By experiment, one obtains for Na7H4Mn(IO6)3(H2O)17 (Pbcn, for Mn-O) a bond length of 1.9 Å.
Measurements on SrCr2O7 (mean non-bridging Cr-O bond, for Cr-O) yield a bond length of 1.6 Å.